Measured properties

| composition | magnetic anisotropy constant [MJ/m³], measured |
|---|---|
| (MnO)27(MgO)30(Fe2O3)43 (300 K) | -0.00098 |
| Ga0.92Mn0.08As (ZnSe type) | 0.002 |
| Yb3Fe5O12 (garnet, K1, 20 K) | -0.045 |
| Mn0.62Ga0.38 (P4/mmm, film, L1_0, uniaxial Ku, on Cr (001), 300 K) | 1 |